Experimental results

[experimental] AlSb (F-43m, zincblende, 300 K): unit cell = a = 6.138 Å
[experimental] Ca(Al2Si4)O12(H2O)4 (laumontite): unit cell = a = 14.9 Å, b = 13.2 Å, c = 7.55 Å
[experimental] PbFe3H(AsO4)2(OH)6 (segnitite): unit cell = a = 7.359 Å, c = 17.113 Å
[experimental] PbSO3 (scotlandite, monoclinic): unit cell = a = 4.505 Å
[experimental] Hg(SCN)2: unit cell = a = 10.94 Å, b = 4.054 Å, c = 6.449 Å
[experimental] PdSn2 (orthorhombic (pseudo-tetragonal)): unit cell = a = 6.478 Å, b = 6.478 Å, c = 12.155 Å
[experimental] Ba4.5Pr9Ti18O54 (supercell with doubled c, Pnam setting): unit cell = a = 22.2 Å, b = 12.2 Å, c = 7.6 Å
[experimental] (NH4)12Al12Si12O48 (Fm-3c, zeolite A, dehydrated, ammonium-exchanged): unit cell = a = 24.568 Å
[experimental] DyGa (CrB type (Bf)): unit cell = a = 4.3 Å, b = 10.89 Å, c = 4.067 Å
[experimental] H2O (P63/mmc, ice Ih, 220 K): unit cell = a = 4.512 Å, c = 7.345 Å
[experimental] In2O3 (film, undoped, sprayed film): unit cell = a = 10.128 Å
[experimental] MoO3 (film, α, orthorhombic, sprayed film on glass, one value given for 0-2 at% Eu): unit cell = a = 3.96 Å, b = 13.86 Å, c = 3.7 Å
[experimental] Nd2Fe17H2.4 (R-3m, polycrystal, Th2Zn17 type): unit cell = a = 8.681 Å, c = 12.51 Å
[experimental] Li3In2(PO4)3 (hexagonal low-temperature modification): unit cell = a = 8.432 Å, c = 23.268 Å
[experimental] Mn2.9Ga (I4/mmm, film, D0_22, on SrTiO3 (001)): unit cell = c = 7.22 Å
[experimental] Cu5FeS6 (P63/mmc, idaite): unit cell = a = 3.9 Å, c = 16.95 Å